formula	linear thermal expansion coefficient (measured) [10⁻⁶/K]
BeO (mean coefficient, 1333 K)	11
Li (273 K)	50
FeS2 (Pa-3, pyrite, 247.95 to 291.65 K)	8.43
Cu0.706Zn0.294 (293 K)	19.8
KMg3(Si3Al)O10F2 (fluor-phlogopite, mean, below 400 C, along b)	9.3
Fe0.44Rh0.56 (well-annealed, provisional recommended values, 293 K)	9
Al2O3 (ceramic, 99.7% purity, 273 to 1373 K)	8.5
Eu2O3 (293 K)	8.8
Ge (1200 K)	8
LiAlSiO4 (β-eucryptite, average coefficient, along c)	-17.6
Pt (fcc)	8.94
Ag (annealed, >99.9% purity, 100 K)	15
Cr3Si (Pm-3n, A15, 298 to 773 K)	9.9
ZrB2 (P6/mmm, AlB2 type, 298 to 1273 K)	5.5
Al2TiO5 (along a, 293 to 1273 K)	-3
Ca0.8Mg1.2Si2O6 (clinopyroxene, mean from room temperature, along b)	14.3